composition & method & unit cell \\
\hline
RuS2 (Pa-3, laurite, artificial crystals) & experiment & a = 5.57 Å \\
Sr(NO3)2 (Pa-3, 293 K) & experiment & a = 7.78 Å \\
LaNi4Fe (polycrystal) & experiment & a = 5.05 Å, c = 4.01 Å \\
Cs2MnNiF6 (R-3m, powder, rhombohedral, R-3m) & experiment & a = 6.21 Å, c = 29.99 Å \\
Ba(Na0.5Re0.5)O3 (Fm-3m, (NH4)3FeF6 type) & experiment & a = 8.3 Å \\
Mg5(OH)2(H2O)4Si8O20(H2O)4 (palygorskite) & experiment & a = 5.2 Å, b = 18 Å \\
CsCrCl3 (hexagonal, CsNiCl3 type) & experiment & a = 7.25 Å, c = 6.23 Å \\
Pd1.5MnSb & experiment & a = 6.34 Å \\
LaC2 (tetragonal) & experiment & a = 5.55 Å, c = 6.54 Å \\
ScAlMgO4 & experiment & a = 3.24 Å, c = 25.15 Å \\
Fe8Si2C3 (triclinic) & experiment & a = 6.35 Å, b = 6.41 Å, c = 9.72 Å \\
LiFe0.5Ti0.5O2 (LiFeO2 type) & experiment & a = 4.14 Å \\
K3Mn2F7 (I4/mmm, Sr3Ti2O7 type) & experiment & a = 4.19 Å, c = 21.59 Å \\
Pb2SO5 (lanarkite) & experiment & b = 5.7 Å \\
CuCo2O4 (Fd-3m, film, spinel) & experiment & a = 8.11 Å \\
ErFe0.925Co0.925V0.15H3.6 (Fd-3m, powder, MgCu2 type) & experiment & a = 7.77 Å \\
Cu2MnSiS4 (orthorhombic) & experiment & a = 7.54 Å \\
CaCO3 (vaterite, proposed triclinic cell, C-centred C-1 setting) & experiment & a = 12.17 Å, b = 7.12 Å, c = 25.32 Å \\
(NH4)2CdNi(NO2)6 (J2_1 or related) & experiment & a = 10.41 Å \\
TiO (α, face-centred cubic) & experiment & a = 4.17 Å \\
TmN (Fm-3m, NaCl type) & experiment & a = 4.8 Å \\
YbBr2 (orthorhombic) & experiment & a = 6.63 Å, b = 6.93 Å, c = 4.37 Å \\
NaSmGeO4 (olivine-like) & experiment & a = 5.27 Å, b = 11.7 Å, c = 6.5 Å \\
CaCr0.5W0.5O3 (orthorhombic perovskite) & experiment & a = 5.47 Å, b = 7.7 Å, c = 5.35 Å \\